Table 8. Bandgap of some solids
Material	Eg (eV)
Pd3Ag2S	0
Pd3Sn2	0
AsPd5	0
SrPdGe3	0